Experiments find that NbSe2 (pi plasmon only, q perpendicular to c, in the basal plane) has a bulk plasmon energy of 7.7 eV. Experiments find that Sn (volume plasmon, from optical data) has a bulk plasmon energy of 13.4 eV. Experiment gives Si (approximate value) a bulk plasmon energy of 17 eV. Experiment gives Al2O3 (amorphous) a bulk plasmon energy of 23 eV. Experiments find that SiC (film, approximate, thin layer grown on Si) has a bulk plasmon energy of 22.5 eV. Experiment gives SiO2 (amorphous, film) a bulk plasmon energy of 22 eV. Experiment gives KBr (film, from p-polarized light transmission minimum, not energy loss) a bulk plasmon energy of 13.1 eV. Experiment gives Al (foil, reflected 2030 eV electrons) a bulk plasmon energy of 15.3 eV. Experiment gives Mg (energy where real permittivity is zero) a bulk plasmon energy of 10.7 eV. Experiments find that Ca(OH)2 has a bulk plasmon energy of 22 eV. Experiments find that Er has a bulk plasmon energy of 14 eV. Experiments find that Sn (I41/amd, film, white tin, from peak of optical loss function Im(1/eps)) has a bulk plasmon energy of 14 eV. Experiments find that In has a bulk plasmon energy of 11.4 eV. Experiments find that Na has a bulk plasmon energy of 5.6 eV. Experiment gives Al (volume loss, clean surface) a bulk plasmon energy of 15 eV. Experiments find that Sc has a bulk plasmon energy of 14 eV. Experiment gives TiH2 a bulk plasmon energy of 20 eV. Experiment gives Ag (film, from light emission of electron-bombarded thin film, not energy loss) a bulk plasmon energy of 3.78 eV. Experiments find that InSb (approximate, 0.8 eV resolution) has a bulk plasmon energy of 14 eV. Experiments find that NaI (Fm-3m, NaCl structure) has a bulk plasmon energy of 12.3 eV. Experiments find that GeTe (amorphous, film) has a bulk plasmon energy of 17 eV. Experiments find that InN (loss from In 3d3/2 line) has a bulk plasmon energy of 15.8 eV. Experiment gives InSb a bulk plasmon energy of 13.5 eV. Experiment gives Al0.87Ga0.13N (film) a bulk plasmon energy of 20.55 eV.